Band gap
- KPb2Br5: 4.12 eV
- CuLaPbS3: 1.5 eV